Laboratory data

In the laboratory, LaFe12B6 (g site, amplitude-modulated structure, for Fe, 1.5 K) shows an ordered moment of 0.43 μB.
In the laboratory, CoF3 (distorted ReO3 type, for Co) shows an ordered moment of 4.4 μB.
According to lab measurements, Zn3Mn (α, for Mn) has an ordered moment of 2.5 μB.
According to lab measurements, Th2Fe17N2.4 (weighted average over sites, for Fe, 85 K) has an ordered moment of 2.4 μB.
According to lab measurements, Mn3B4 (Immm, orthorhombic, Mn II site, for Mn, 4.2 K) has an ordered moment of 0.44 μB.
In the laboratory, U2N2Se (P-3m1, for U, 4.2 K) shows an ordered moment of 2.2 μB.
According to lab measurements, TbPdSn (Pnma, TiNiSi type, for Tb) has an ordered moment of 7.6 μB.
In the laboratory, UOTe (P4/nmm, PbFCl type, for U) shows an ordered moment of 2 μB.
According to lab measurements, Ba5Co5ClO13 (10H, central octahedral Co3+ site, approximate, for Co) has an ordered moment of 0.38 μB.
In the laboratory, YbMnBi2 (P4/nmm, for Mn, along c, 4 K) shows an ordered moment of 4.3 μB.
According to lab measurements, UOTe (P4/nmm, for U) has an ordered moment of 2.1 μB.
According to lab measurements, LaFeO3 (orthorhombic perovskite, for Fe) has an ordered moment of 4.6 μB.
According to lab measurements, NdBa2Cu3O6.1 (Cu-plane site; chain Cu has no ordered moment, for Cu, 100 K) has an ordered moment of 0.64 μB.
According to lab measurements, ErNi2Si2 (for Er) has an ordered moment of 6.4 μB.
According to lab measurements, UGa3 (Pm-3m, AuCu3 type, for U) has an ordered moment of 0.8 μB.
In the laboratory, Fe0.5Ni0.5 (for Fe) shows an ordered moment of 2.6 μB.
In the laboratory, Mn (I-43m, α-Mn, first of four inequivalent Mn sites, for Mn) shows an ordered moment of 1.9 μB.
In the laboratory, MnPt3 (Pm-3m, Cu3Au type, for Mn, 77 K) shows an ordered moment of 3.6 μB.
According to lab measurements, CrAs (Pnma, MnP type, double-helical magnetic structure, for Cr) has an ordered moment of 1.7 μB.
According to lab measurements, CePt3Si (P4mm, collinear, Q = (0,0,1/2), for Ce) has an ordered moment of 0.16 μB.
In the laboratory, Tb(Ni0.8Co0.2)2B2C (for Tb, 1.5 K) shows an ordered moment of 7.6 μB.
According to lab measurements, URh2Si2 (ThCr2Si2 type, for U) has an ordered moment of 1.95 μB.
In the laboratory, CeC2 (I4/mmm, tetragonal, for Ce, 4.2 K) shows an ordered moment of 1.74 μB.
In the laboratory, KCuF3 (P4/mbm, tetragonal D4h^5, for Cu, 4.2 K) shows an ordered moment of 0.45 μB.